Mg2FPO4 (wagnerite) | experimental | monoclinic angle β 108 °
Mg3(PO4)2(H2O)8 (bobierrite) | experimental | monoclinic angle β 105 °
Sm4Al2O9 | experimental | monoclinic angle β 108 °
RbFeSe2 | experimental | monoclinic angle β 112 °
Na2Ca3B5O8(SO4)2Cl(OH)2 (heidornite) | experimental | monoclinic angle β 94 °
KAlSi3O8 (adularia, natural, 89% Or, 9% Ab) | experimental | monoclinic angle β 116 °
Na3HN3S2PO6(H2O)2 | experimental | monoclinic angle β 91 °
WAs2 | experimental | monoclinic angle β 120 °
Li9Al4 | experimental | monoclinic angle β 108 °
Ni(PO3)2 | experimental | monoclinic angle β 108 °
Li2In(PO4)(HPO4) (monoclinic) | experimental | monoclinic angle β 103 °
Zn3(PO4)2 (monoclinic) | experimental | monoclinic angle β 105 °
CsNb6Cl12O2 (P21/n setting, 295 K) | experimental | monoclinic angle β 102 °
Na4(UO2)(CO3)3 (čejkaite) | experimental | monoclinic angle β 91 °
F (α, mC8, solid F2, below -227.6 C) | experimental | monoclinic angle β 102 °
KHgSbS3 (monoclinic) | experimental | monoclinic angle β 106 °
Li3V2(PO4)3 (monoclinic) | experimental | monoclinic angle β 91 °
AgBi3S5 (pavonite) | experimental | monoclinic angle β 94 °
Al2PO4(OH)3 (augelite) | experimental | monoclinic angle β 112 °
Al(NH4)HP3O10 (monoclinic) | experimental | monoclinic angle β 119 °
YbO(OH) (powder, monoclinic) | experimental | monoclinic angle β 109 °
K2Al3Li2(AlSi7O20)(OH)4 (lepidolite, 2M2 mica, 298 K) | experimental | monoclinic angle β 98 °
Rh4Al13 (monoclinic, precipitate in decomposed melt-quenched Al-Rh alloy) | experimental | monoclinic angle β 108 °
(NH4)Ga2Mn(PO4)3(H2O)2 (monoclinic) | experimental | monoclinic angle β 109 °